Values from experiment

| composition | Pockels coefficient [pm/V], experimental |
|---|---|
| CdSe (hexagonal, r33, clamped) | 4.3 |